Laboratory data

compound & method & bulk modulus [GPa] \\
\hline
Mn3Al2Si3O12 (Ia-3d, garnet, isothermal, Hill average from single-crystal constants, 298 K) & experiment & 170.7 \\